AlP (F-43m, sphalerite, derived from refractive index measurements) was studied experimentally, and its electronic permittivity equals 7.5. As measured, SnTe (8e+20 carriers per cm³, p-type) is found to have an electronic permittivity of 40. CdCr2Se4 (300 K) was studied experimentally, and its electronic permittivity equals 9. PbS (low temperature) was studied experimentally, and its electronic permittivity equals 17.2. As measured, KBr (Fm-3m, NaCl structure, 290 K) is found to have an electronic permittivity of 2.36. As measured, GaSb (F-43m, zinc-blende) is found to have an electronic permittivity of 14.4. CuGaS2 (I-42d, along c, 300 K) was studied experimentally, and its electronic permittivity equals 6.1. As measured, InN (from refractive index squared) is found to have an electronic permittivity of 8.4. CuGaS2 (I-42d, chalcopyrite) was studied experimentally, and its electronic permittivity equals 6.15. As measured, C60 (film, fullerite, low-frequency value from optical interference fringes) is found to have an electronic permittivity of 4.1. As measured, InN is found to have an electronic permittivity of 6.7. As measured, Ge is found to have an electronic permittivity of 15.9.